Measured properties

| formula | transverse speed of sound [km/s], experimental |
|---|---|
| Fe2.43Mg0.42Ca0.12Mn0.03Al2Si3O12 (Ia-3d, polycrystal, garnet, Hill average from single-crystal data) | 4.77 |
| Pb | 0.79 |